{"formula": "Sc5Rh4Si10 (P4/mbm, Sc5Co4Si10 type)", "source": "lab-measured", "unit cell": "c = 4.03 Å"}
{"formula": "AgTb5S8 (I-43d, Th3P4 type)", "source": "lab-measured", "unit cell": "a = 8.35 Å"}
{"formula": "TiSe (P63/mmc, NiAs type, 298 K)", "source": "lab-measured", "unit cell": "a = 3.57 Å, c = 6.21 Å"}
{"formula": "CaNH (rocksalt-based)", "source": "lab-measured", "unit cell": "a = 5.16 Å"}
{"formula": "V5As2.74 (I4/mcm, W5Si3 type)", "source": "lab-measured", "unit cell": "a = 9.5 Å, c = 4.83 Å"}
{"formula": "Na3AlP2 (orthorhombic, alternative axis setting)", "source": "lab-measured", "unit cell": "a = 6.77 Å, b = 13.19 Å, c = 6.08 Å"}
{"formula": "SrCo0.8Al0.8Fe10.4O19 (P63/mmc, powder, M-type hexagonal, heated at 650 C, alpha-Fe2O3 also present, 298 K)", "source": "lab-measured", "unit cell": "a = 5.87 Å, c = 23.04 Å"}
{"formula": "In(PO3)3 (monoclinic, cell with b = 653.8 pm)", "source": "lab-measured", "unit cell": "a = 13.55 Å"}
{"formula": "MgSiO3 (enstatite)", "source": "lab-measured", "unit cell": "a = 18.23 Å, b = 8.81 Å, c = 5.17 Å"}
{"formula": "NbCl4 (monoclinic)", "source": "lab-measured", "unit cell": "a = 12.32 Å, b = 6.82 Å, c = 8.21 Å"}
{"formula": "MnOOH (feitknechtite)", "source": "lab-measured", "unit cell": "c = 9.3 Å"}
{"formula": "MnCoTiO4 (Fd-3m, spinel)", "source": "lab-measured", "unit cell": "a = 8.49 Å"}